## NaCaAlF6 (α, mean, 7-coordinate Ca1 site, for Ca-F)
Measured results
bond length: 2.351 Å

## LiCl (Fm-3m, NaCl structure, half the experimental lattice constant, for Li-Cl)
Measured results
bond length: 2.56 Å

## CoAl0.5Fe1.5O4 (Fd-3m, spinel, tetrahedral A site, for Fe-O, 295 K)
Measured results
bond length: 1.91 Å

## LuFeO3 (orthoferrite, distorted perovskite, approximate, nearly constant across RFeO3 series, for Fe-O)
Measured results
bond length: 2.01 Å

## Pd (Fm-3m, fcc, for Pd-Pd, 298 K)
Measured results
bond length: 2.74 Å

## PbFe0.5333W0.2667Ti0.2O3 (ceramic, local tetragonal model, 2 short W-O bonds, for W-O, 297 K)
Measured results
bond length: 1.78 Å

## SrPo (Fm-3m, NaCl type (B1), for Sr-Po)
Measured results
bond length: 3.398 Å

## Ba0.9La0.1Zr0.25Sn0.25In0.5O2.93H0.26 (hydrated at 250 °C, for (Ba,La)-O, 298 K)
Measured results
bond length: 2.9662 Å